Experimental results

- UGaFe (P-62m, Fe2P type): unit cell (lab-measured) c = 3.901 Å
- SmBa2Cu3O7 (orthorhombic): unit cell (lab-measured) b = 3.909 Å
- Tc (hexagonal): unit cell (lab-measured) a = 2.735 Å, c = 4.391 Å
- WB2 (film, hexagonal): unit cell (lab-measured) a = 3.09 Å, c = 3.04 Å
- DyInAu2 (Fm-3m, Heusler type, cubic cell doubled relative to CsCl cell, 298 K): unit cell (lab-measured) a = 6.885 Å
- Cs2CrCl5(H2O)4: unit cell (lab-measured) a = 17.604 Å, b = 6.14 Å, c = 6.979 Å
- MgAlB14 (orthorhombic): unit cell (lab-measured) a = 10.313 Å, b = 8.115 Å, c = 5.848 Å
- ThAg2 (P6/mmm, AlB2 type): unit cell (lab-measured) a = 4.837 Å, c = 3.353 Å
- SbNbO4 (stibiocolumbite): unit cell (lab-measured) a = 4.929 Å, b = 11.79 Å, c = 5.559 Å
- Gd3Ga3Al2O12 (Ia-3d): unit cell (lab-measured) a = 12.231 Å
- Si (cubic): unit cell (lab-measured) a = 5.42 Å
- TlInGe2Se6 (trigonal): unit cell (lab-measured) a = 10.18 Å, c = 9.287 Å
- Ce8CoGa3 (Pr8CoGa3 type): unit cell (lab-measured) a = 10.663 Å, c = 6.913 Å
- Dy2O2CO3 (I4/mmm): unit cell (lab-measured) a = 3.93 Å, c = 12.9 Å
- BaTiO3 (orthorhombic, pseudo-monoclinic perovskite subcell, 183 K): unit cell (lab-measured) a = 4.013 Å, b = 3.976 Å, c = 4.013 Å
- Gd2Co14B (P42/mnm, tetragonal, 298 K): unit cell (lab-measured) c = 11.779 Å
- LaCo2B2 (I4/mmm, 298 K): unit cell (lab-measured) a = 3.616 Å
- Ba7.96Ga16.25Sn29.37Sb0.38 (I-43m, 3e+19 carriers per cm³, type-VIII clathrate, 300 K): unit cell (lab-measured) a = 11.586 Å
- GaTh2 (I4/mcm, CuAl2 type): unit cell (lab-measured) a = 7.471 Å, c = 5.933 Å
- NaMo6S8 (R-3, rhombohedral, hexagonal axes): unit cell (lab-measured) a = 9.22 Å, c = 11.34 Å
- ZrO2 (tetragonal): unit cell (lab-measured) a = 5.1 Å, c = 5.3 Å
- Zn0.57Fe2.43O4 (Fd-3m, powder, spinel, fine-grained, crystallites about 60 nm): unit cell (lab-measured) a = 8.42 Å
- AgSbS2 (LiFeO2 structure): unit cell (lab-measured) a = 5.647 Å
- Li2MgGeSe4 (orthorhombic, 153 K): unit cell (lab-measured) a = 8.296 Å, b = 7.007 Å, c = 6.612 Å
- LiAlSi4O10 (petalite): unit cell (lab-measured) a = 11.754 Å, b = 5.139 Å, c = 7.63 Å
- Rh0.33Re0.67 (P63/mmc, powder, hcp, crystallites 11-12.5 nm, formed at 340 C, adjusted to room temperature, 298 K): unit cell (lab-measured) a = 2.759 Å, c = 4.422 Å
- CeRhIn5 (tetragonal): unit cell (lab-measured) a = 4.656 Å, c = 7.542 Å
- NbN (hexagonal): unit cell (lab-measured) c = 5.591 Å
- AsS (realgar): unit cell (lab-measured) a = 9.27 Å, b = 13.5 Å, c = 6.56 Å
- AlCl3 (AlCl3 type): unit cell (lab-measured) a = 5.93 Å, b = 10.24 Å, c = 6.17 Å
- La2S3 (I-43d, D7_3): unit cell (lab-measured) a = 8.71 Å
- Ti1.1Zr0.1Mn1.5V0.3 (P63/mmc, C14 Laves, 295 K): unit cell (lab-measured) a = 4.906 Å, c = 8.062 Å